Values from experiment

Researchers measured Tm2O3 (at 589 nm, B-type, only one index listed) and found that its refractive index is 2.015.
Researchers measured H2O (P63/mmc, at 589 nm, ice Ih, relative to vacuum, in the basal plane, 270.15 K) and found that its refractive index is 1.309.
Researchers measured InP (zinc blende) and found that its refractive index is 3.
Researchers measured AlN (at 589 nm) and found that its refractive index is 2.19.